Values from experiment

## GaAs0.97N0.03 (film, strained layer on GaAs, with GaAs)
Lab-measured results
size of the conduction band offset: 400 meV

## In0.37Ga0.63As (strained InGaAs on InP, with InP)
Lab-measured results
size of the conduction band offset: 175 meV